Measured properties

| compound | isomer shift [mm/s], measured |
|---|---|
| FeOOH (powder, lepidocrocite (γ), relative to α-Fe, for Fe, 298 K) | 0.35 |
| Na2SnS1.5Se1.5 (relative to BaSnO3 source at room temperature, for Sn, 77 K) | 1.5 |
| Pt0.1Fe0.9 (195Pt 130 keV transition, relative to Pt metal, for Pt, 4.2 K) | -1.7 |
| Cu0.91Fe0.09O (powder, monoclinic, relative to alpha-Fe, both Fe3+ doublets, crystallites about 37-40 nm, for Fe, 298 K) | 0.35 |